Experimental results

compound	magnetic order (measured)
Mn3GaN (Pm-3m, perovskite)	antiferromagnetic
DyFeSi (P4/nmm, PbFCl type)	ferromagnetic
EuCu2Ge2 (I4/mmm, ThCr2Si2 type)	antiferromagnetic
FeCl2 (zero field, metamagnetic transition at 10.5 kOe, 4.2 K)	antiferromagnetic
Gd5Si4 (orthorhombic)	ferromagnetic
MnO2 (β (pyrolusite), helical, incommensurate along c)	antiferromagnetic
NiFeVO4 (spinel)	ferrimagnetic
NH4MnF3 (Pm-3m, cubic, G-type)	antiferromagnetic
FeTe (double-stripe order)	antiferromagnetic
GdCo2Si2	antiferromagnetic
CuFeO2 (delafossite, collinear four-sublattice, below 11 K)	antiferromagnetic
EuTi0.9Cr0.1O3	ferromagnetic
GdIn	antiferromagnetic
EuMnO3 (orthorhombic)	antiferromagnetic
PdMnSb (F-43m, C1_b half-Heusler)	ferromagnetic
LaFeAsO (low temperature, collinear stripe-like)	antiferromagnetic
Eu1.0Tm2.0Fe5O12 (Ia-3d, film, garnet)	ferrimagnetic
FeI2 (P-3m1)	antiferromagnetic
Fe80Al20 (Im-3m, powder, bcc, disordered, mechanically alloyed, 298 K)	ferromagnetic
NpN (Fm-3m, NaCl type)	ferromagnetic
NdMnO3 (perovskite, weak parasitic ferromagnetism)	antiferromagnetic
KMnCl3(H2O)2 (P-1)	antiferromagnetic
Ba0.33Sr0.67LaMnTiO6	ferromagnetic
Fe2O3 (R-3c, α, canted, weak ferromagnet)	antiferromagnetic